Laboratory data

## SiC (75R)
Measured results
unit cell: a = 3.07 Å, c = 188.5 Å

## CuPtF6 (monoclinic)
Measured results
unit cell: a = 8.61 Å, b = 4.91 Å, c = 13.79 Å

## YbPo (Fm-3m, NaCl type, 298 K)
Measured results
unit cell: a = 6.54 Å

## YbFe4Sb12 (Im-3, filled skutterudite)
Measured results
unit cell: a = 9.16 Å

## Na8Eu2(Si2Se6)2 (monoclinic)
Measured results
unit cell: a = 7.09 Å, b = 12.23 Å, c = 7.95 Å

## Na2Ga2GeS6 (orthorhombic)
Measured results
unit cell: b = 22.58 Å

## Al2O3 (η, contains trace water)
Measured results
unit cell: a = 7.92 Å

## BaY2CuO5 (powder, Pbnm setting)
Measured results
unit cell: a = 7.13 Å, b = 12.18 Å, c = 5.66 Å